By experiment, one obtains for Sr (Im-3m, γ (bcc), high-temperature phase) a unit cell of a = 4.85 Å.
By experiment, one obtains for SnO2 (P42/mnm) a unit cell of a = 4.72 Å, c = 3.17 Å.
Measurements on CaMnO3 (orthorhombic perovskite, orthorhombic cell) yield a unit cell of b = 7.45 Å.
Measurements on Tl2Ba2CaCu2O8 (Tl-2212) yield a unit cell of c = 29.32 Å.
By experiment, one obtains for Li1.08Ni0.46Mn0.46O2 (powder, layered) a unit cell of a = 2.88 Å, c = 14.29 Å.
Measurements on KClO4 (F-43m, cubic, high-temperature phase, above 299.5 C) yield a unit cell of a = 7.47 Å.
By experiment, one obtains for Pu (γ, face-centred orthorhombic, phase stable above 207 C) a unit cell of a = 3.16 Å, b = 5.77 Å, c = 10.16 Å.
By experiment, one obtains for Bi2(Sr1.6La0.4)CuO6 (oxygen content 6+δ) a unit cell of a = 5.37 Å, b = 5.4 Å, c = 24.5 Å.
By experiment, one obtains for CaAl2Si4O12(H2O)4 (laumontite) a unit cell of a = 14.9 Å, b = 13.17 Å, c = 7.5 Å.
Measurements on MoO2 (tugarinovite, distorted rutile type) yield a unit cell of a = 5.59 Å, b = 4.82 Å.
By experiment, one obtains for Bi2Sr2CuO6 (BSCCO-2201) a unit cell of a = 5.36 Å, b = 5.37 Å, c = 24.62 Å.
By experiment, one obtains for BaTi0.91Ge0.09O3 (P4mm, ceramic, tetragonal perovskite) a unit cell of a = 3.99 Å, c = 4.03 Å.
Measurements on TiCo (bcc) yield a unit cell of a = 2.99 Å.
By experiment, one obtains for Gd3Os4Ge13 (Pm-3n, Pr3Rh4Sn13 type) a unit cell of a = 9.02 Å.
Measurements on LaAlO3 (E2_1 (perovskite type)) yield a unit cell of a = 3.79 Å.
Measurements on SmFeNi3B (P6/mmm, CeCo4B type, 298 K) yield a unit cell of c = 6.96 Å.
Measurements on Nd2Te3 (I-43d, Th3P4-defect structure) yield a unit cell of a = 9.42 Å.
By experiment, one obtains for Mg2Sn (Fm-3m, fluorite type (C1)) a unit cell of a = 6.78 Å.
By experiment, one obtains for Fe0.4Tc0.6 (P42/mnm, sigma) a unit cell of a = 9.13 Å, c = 4.79 Å.
By experiment, one obtains for RbCrS2 (~F5_1) a unit cell of a = 3.59 Å.
Measurements on NiP2 (powder, PdP2 type, mC12, C-centred setting) yield a unit cell of a = 6.37 Å, b = 5.62 Å, c = 6.07 Å.
By experiment, one obtains for Na3AlF6 a unit cell of a = 5.39 Å, b = 5.59 Å, c = 7.76 Å.
Measurements on Bi2.2Sr1.7Ca1.1Cu2O8 (ceramic, orthorhombic, nominal composition, oxygen content 8+x undetermined, annealed at 1163 K for 12 h and slowly cooled) yield a unit cell of a = 5.41 Å, b = 5.43 Å, c = 30.7 Å.
By experiment, one obtains for FeNb3S6 (P6322, edgarite) a unit cell of a = 5.77 Å, c = 12.19 Å.
Measurements on PdU2S4 yield a unit cell of a = 10.72 Å, b = 13.15 Å, c = 8.38 Å.
By experiment, one obtains for Ar (Fm-3m, fcc, extrapolated to 0 K, 0 K) a unit cell of a = 5.31 Å.
By experiment, one obtains for Mn (P4132, β, A13, 298 K) a unit cell of a = 6.31 Å.
By experiment, one obtains for PaO2 (Fm-3m, fluorite type) a unit cell of a = 5.5 Å.
Measurements on DyBa2Cu3O7 (nominal O7) yield a unit cell of b = 3.88 Å.
By experiment, one obtains for Er2SiO4Se (orthorhombic) a unit cell of a = 6 Å, b = 6.88 Å, c = 10.75 Å.
Measurements on EuPt0.55As1.45 (P6/mmm, AlB2 type) yield a unit cell of a = 4.18 Å, c = 4.32 Å.
By experiment, one obtains for Fe11Ni36Mo53 (P phase, orthorhombic) a unit cell of a = 9.09 Å, b = 17 Å, c = 4.79 Å.